Reported measurements

| composition | static permittivity, lab-measured |
|---|---|
| La0.7Sr0.3Mg0.35Ti0.65O3 (ceramic, at 6.6 GHz) | 38 |
| CaBa4Ta2TiO12 (ceramic, at 3.6 GHz) | 64 |
| SiO2 (quartz, at 1 MHz, 298 K) | 4.6 |
| BaTiO3 (tetragonal, unclamped (stress-free), derived from measured constants, along a, 296 K) | 4400 |
| Na0.43Ca0.57Al1.57Si2.43O8 (plagioclase, var. labradorite, at radio frequencies) | 6.6 |
| Ce0.1Hf0.9O2 (film, at 100 Hz, oxygen slightly deficient) | 33 |
| Ta2O5 (amorphous, film, sputtered at 7.5 W/cm2, 0.3 Pa, O2 0.15) | 26 |
| GaSb | 16 |
| SrLaGaO4 (tetragonal, approximate) | 22 |
| SnTe | 1500 |
| Al2O3 (sapphire, at 900 GHz, in the basal plane, 298 K) | 9.4 |
| Pb0.4775Ca0.5225Fe0.5083W0.0167Nb0.475O3 (ceramic, microwave) | 101 |
| GdTiNbO6 (Pbcn, ceramic, orthorhombic, at microwave frequencies) | 20 |
| S (orthorhombic, static, along b) | 3.9 |
| Li2Mg3TiO6 (ceramic, at microwave frequency) | 15 |
| DyFeO3 (orthoferrite, at 380 GHz, along c, 300 K) | 26 |
| (AlF)2SiO4 (topaz, at 7 kHz, along c, 297 K) | 7 |
| Al2O3 (R-3c, sapphire, at 0.5 THz, along c) | 12 |
| Ag3AsS3 (R3c, proustite, eps33, clamped, at 20 MHz, along c) | 18 |
| LiBr (at 1 kHz, 293 K) | 13 |
| Sr6Nb4TiO18 (ceramic, microwave frequency) | 43 |
| BaPr2Ti5O14 (ceramic, at microwave frequency) | 81 |
| ZnS (hexagonal 6mm, constant stress (free), in the basal plane) | 8.7 |
| S (orthorhombic, at about 100 MHz, along c) | 4.6 |
| Sr(Li0.25Nb0.75)O3 (ceramic, cubic perovskite, at 9 GHz) | 38 |
| LiTaO3 (high frequency, clamped, in the basal plane) | 41 |
| LiNbO3 (clamped, along c) | 28 |
| Na2Mo2O7 (ceramic, microwave, conventionally sintered, 97% dense) | 13 |
| PbTiO3 (film, polycrystalline layer) | 200 |
| CaCO3 (R-3c, calcite, along c) | 8.3 |
| Mn4Nb2O9 (ceramic, ordered corundum-type, at microwave frequencies) | 16 |
| AgGaS2 (I-42d, in the basal plane, 300 K) | 10 |